Laboratory data

P4O10 (orthorhombic, 298 K) was studied experimentally, and its heat capacity equals 48.94 cal/(mol K).